Researchers measured Mg (standard enthalpy of atomization at 298 K, 298 K) and found that its cohesive energy is 146 kJ/mol. When Be (sublimation enthalpy) is measured, the cohesive energy is 322 kJ/mol. Researchers measured Po (atomisation enthalpy) and found that its cohesive energy is 146 kJ/mol. When Mn (enthalpy of atomisation at 298 K, from standard state, 298 K) is measured, the cohesive energy is 283.3 kJ/mol. Researchers measured CrO3 (atomisation enthalpy at 298 K, 298.15 K) and found that its cohesive energy is 1733.6 kJ/mol. When Se (sublimation enthalpy to monatomic gas at 298 K, 298 K) is measured, the cohesive energy is 227.1 kJ/mol. When MgCl2 (atomisation enthalpy at 298 K, 298.15 K) is measured, the cohesive energy is 1032.4 kJ/mol. Researchers measured Os (hexagonal, standard enthalpy of atomization at 298 K, 298 K) and found that its cohesive energy is 789.9 kJ/mol. Researchers measured Fe (standard enthalpy of atomization at 25 C, 298 K) and found that its cohesive energy is 416 kJ/mol. When Ni (heat of sublimation at 298 K, 298 K) is measured, the cohesive energy is 425 kJ/mol. Researchers measured Be (standard enthalpy of atomisation at 298.15 K, 298 K) and found that its cohesive energy is 324.3 kJ/mol. When Te (standard enthalpy of atomization at 298 K, 298 K) is measured, the cohesive energy is 199 kJ/mol. When Si (standard enthalpy of atomisation) is measured, the cohesive energy is 450 kJ/mol. Researchers measured Li (standard enthalpy of atomization at 25 C, most stable form, 298 K) and found that its cohesive energy is 155.2 kJ/mol. When Be (atomisation enthalpy at 298 K, from standard state, 298 K) is measured, the cohesive energy is 324 kJ/mol. When Gd (enthalpy of sublimation) is measured, the cohesive energy is 397.5 kJ/mol.